La2NiO4 (ceramic, apparent average in air, oxygen-nonstoichiometric, 400 to 1290 K) | lab-measured | linear thermal expansion coefficient 14 10⁻⁶/K